Reported measurements

- EuB6: unit cell (measured) a = 4.17 Å
- Ca2V(PO4)(HPO4)2(H2O): unit cell (measured) a = 7.531 Å, b = 15.522 Å, c = 9.149 Å
- TbTiO3 (orthorhombic): unit cell (measured) a = 5.388 Å, b = 5.648 Å, c = 7.676 Å
- NaTiO2 (R-3m, CsCl2I type): unit cell (measured) c = 16.2 Å
- HfFe6Ge6 (P6/mmm): unit cell (measured) a = 5.045 Å, c = 8.032 Å
- SrFe0.25Ti0.75O3 (powder, cubic perovskite, annealed in air, 298 K): unit cell (measured) a = 3.903 Å
- Ta0.252Mo0.748 (polycrystal, arc melted): unit cell (measured) a = 3.169 Å
- SiO2 (low quartz): unit cell (measured) a = 4.903 Å, c = 5.394 Å
- Ho2NiB10 (298 K): unit cell (measured) a = 5.545 Å, b = 11.086 Å, c = 4.139 Å
- Bi2Sr2CaCu2O8 (orthorhombic, unspecified oxygen excess): unit cell (measured) c = 30.874 Å
- Mn2SiO4 (olivine, 298 K): unit cell (measured) a = 4.871 Å, b = 10.636 Å, c = 6.232 Å
- Fe3CSn (fcc ordered ternary carbide): unit cell (measured) a = 3.85 Å